Laboratory data

formula & method & activation energy of diffusion [eV] \\
\hline
Cd (for Cd, along c, 403 to 583 K) & experiment & 0.78923 \\
ZrO2 (film, oxide layer on Zr, for O, 673 to 1173 K) & experiment & 1.28 \\
Se (amorphous, for Fe) & experiment & 0.38 \\
Si (neutral divacancy, p-type Czochralski, for divacancy) & experiment & 1.31 \\
Si (intrinsic, substitutional dopant, for Sb) & experiment & 3.98 \\
Au (for Au) & experiment & 1.76 \\
Fe (fcc, for C) & experiment & 1.428 \\
NaCl (impurity diffusion in saturation limit, for Cd) & experiment & 0.86 \\